Mo (Im-3m, bcc) | experimental | vacancy migration energy 1.5 eV
AgBr (for Ag) | experimental | vacancy migration energy 0.32 eV